Reported measurements

Li2O (cubic, 298 K) | experimental | density 2.013 g/cm³
CuAl(SO4)2Cl(H2O)14 (aubertite) | experimental | density 1.815 g/cm³
TcTe2 (monoclinic, calculated from lattice constants) | experimental | density 7.89 g/cm³
CaCO3 (calcite) | experimental | density 2.72 g/cm³